As measured, In0.914Pb0.086 (approximate, composition converted from wt%, 77 K) is found to have a thermal conductivity of 24 W/(m K). As measured, MoSi2 (tetragonal, 423 K) is found to have a thermal conductivity of 54 W/(m K). As measured, Re (hcp, in the basal plane, 800 K) is found to have a thermal conductivity of 49 W/(m K). As measured, Al3Fe (thin reaction layer between steel and cast Al) is found to have a thermal conductivity of 8 W/(m K). As measured, Ca (Fm-3m, FCC, 298 K) is found to have a thermal conductivity of 200 W/(m K). As measured, Al (400 K) is found to have a thermal conductivity of 240 W/(m K). Al2O3 (R-3c, corundum (sapphire), 298 K) was studied experimentally, and its thermal conductivity equals 36 W/(m K). Al6Si2O13 (ceramic, mullite, corrected to zero porosity, 373 K) was studied experimentally, and its thermal conductivity equals 6.1 W/(m K). As measured, Al2O3 (ceramic, sample density 3.8 g/cm3, 373 K) is found to have a thermal conductivity of 30 W/(m K). Bi0.88Sb0.12 (lattice part, binary direction, along a, 80 K) was studied experimentally, and its thermal conductivity equals 3.1 W/(m K). As measured, Sn0.99Na0.01Se0.8Te0.2 (polycrystal, p-type, perpendicular to pressing direction, 773 K) is found to have a thermal conductivity of 0.5 W/(m K). Al2O3 (ceramic, 99.9% purity, 293 K) was studied experimentally, and its thermal conductivity equals 39 W/(m K). As measured, Mo (bcc, 1373 K) is found to have a thermal conductivity of 100 W/(m K). As measured, U (1073 K) is found to have a thermal conductivity of 45 W/(m K). MoS2 (monolayer, exfoliated, in the basal plane, 300 K) was studied experimentally, and its thermal conductivity equals 34 W/(m K). As measured, Er (in the basal plane, 300 K) is found to have a thermal conductivity of 13 W/(m K). As measured, BN (cubic, 300 K) is found to have a thermal conductivity of 748 W/(m K). As measured, Fe is found to have a thermal conductivity of 68 W/(m K). Al (350 K) was studied experimentally, and its thermal conductivity equals 237 W/(m K). GaN (P63mc, wurtzite, low defect density, natural isotopes, in the basal plane) was studied experimentally, and its thermal conductivity equals 215 W/(m K). Ge0.3Si0.7 (lattice part, approximate, 300 K) was studied experimentally, and its thermal conductivity equals 5 W/(m K). Sm3Gd3Ti2Zr2Hf2O21 (Fd-3m, ceramic, pyrochlore) was studied experimentally, and its thermal conductivity equals 1.5 W/(m K). As measured, Pt (293 K) is found to have a thermal conductivity of 70 W/(m K). As measured, VC (cubic) is found to have a thermal conductivity of 39 W/(m K).